## CuInSe2 (donor, for Se vacancy)
Measured results
defect level below the conduction band: 60 meV

## GaP (donor, donor concentration 3.5e18 cm-3, for S)
Measured results
defect level below the conduction band: 76 meV

## CuInSe2 (I-42d, chalcopyrite, donor, for Se vacancy)
Measured results
defect level below the conduction band: 60 meV

## GaN (donor, Ga site; measured 1s-2p spacing plus calculated 2p binding energy, for Si)
Measured results
defect level below the conduction band: 30.6 meV

## ZnO (donor, Zn site, for Al)
Measured results
defect level below the conduction band: 53 meV

## GaP (isoelectronic electron trap, N on P site, approximate, for N)
Measured results
defect level below the conduction band: 10 meV

## Si (donor, ground state ionisation energy, for As)
Measured results
defect level below the conduction band: 52.5 meV

## Ga2O3 (film, 1.2e+18 carriers per cm³, β, donor, activation energy falls with doping, for Si)
Measured results
defect level below the conduction band: 16.7 meV

## ZnO (donor, for H)
Measured results
defect level below the conduction band: 46 meV

## GaP (deep donor on P site, low temperature, for O)
Measured results
defect level below the conduction band: 898.7 meV

## GaP (isoelectronic electron trap, P site, for N)
Measured results
defect level below the conduction band: 10 meV

## Si (isolated double donor, +/2+, 1s(A1) ground state, for Te)
Measured results
defect level below the conduction band: 411.2 meV

## CuInS2 (donor, In-rich, for S vacancy)
Measured results
defect level below the conduction band: 35 meV

## Ge (substitutional double donor, singly ionised state D+ (+/++), for Se)
Measured results
defect level below the conduction band: 512 meV

## Si (apparent activation energy of electron emission, rounded, n-type float-zone, for carbon-hydrogen complex (CH))
Measured results
defect level below the conduction band: 160 meV

## GaAs (shallow donor, 1s ground state, for Se)
Measured results
defect level below the conduction band: 5.89 meV